AlN (ceramic, liquid-phase sintered) | experimental | breakdown field 0.3 MV/cm
InP (maximum reported value, 300 K) | experimental | breakdown field 0.5 MV/cm
CaF2 (rms optical field, 30 ps laser pulses, bulk) | experimental | breakdown field 14.44 MV/cm
GeO2 (film, dry anodic oxide on Ge, highest value) | experimental | breakdown field 2.1 MV/cm
TiO2 (film, film from alkoxide hydrolysis) | experimental | breakdown field 0.5 MV/cm
MgF2 (film, evaporated) | experimental | breakdown field 1 MV/cm
Ta2O5 (film, anodized and sputtered) | experimental | breakdown field 6 MV/cm
CaF2 (Fm-3m, film, fluorite, best reported, epitaxial film on Si, 298 K) | experimental | breakdown field 3 MV/cm